Experimental results

| formula | refractive index, measured |
|---|---|
| MgSO4(H2O)7 (at 590 nm, epsom salt, least principal value) | 1.4 |
| ZnO (at 4000 nm, in the basal plane) | 1.9 |
| PbSe (rock salt) | 4.6 |
| SiO2 (at 434.047 nm, quartz, absolute index (relative to vacuum), along c, 1038 K) | 1.6 |
| TiO2 (P42/mnm, at 527 nm, rutile, along c) | 3 |
| Mg4Al10Si2O23 (at 589 nm, sapphirine, middle principal value) | 1.7 |
| Pt (film, at 257.3 nm, electrolytically deposited) | 1.2 |
| Mn2NaSi3O8(OH) (at 589 nm, serandite, least principal value) | 1.7 |